Values from experiment

| formula | highest zone-centre phonon [cm⁻¹], lab-measured |
|---|---|
| HfSe3 (type B, Ag diatomic stretching mode) | 296 |
| ZnO (P63mc, wurtzite, E1(LO)) | 591 |
| YNbO4 (powder, M fergusonite (monoclinic), Raman-active modes only) | 815 |
| ZrS3 (Ag diatomic S-S stretch) | 530 |
| CdS (P63mc, wurtzite, E1(LO) mode) | 305 |
| ZnCo2O4 (Fd-3m, film, spinel, A1g, Raman-active modes only, cation-disordered electrodeposited film) | 686.31 |
| Nb2O5 (N, 298 K) | 995 |
| MnWO4 | 885 |
| AlN (P63mc, wurtzite, E1 LO) | 922 |
| Cu3VS4 (P-43m, cubic, F2 LO, 80 K) | 452.2 |
| S (orthorhombic (rhombic), Raman-active Ag internal mode, 100 K) | 477 |
| K2PtI4 | 180 |
| GaN (P63mc, wurtzite, E1 LO) | 740 |
| MgF2 (P42/mnm, rutile, A2u, LO) | 625 |
| CaCO3 (R-3c, calcite, Eu LO mode) | 1549 |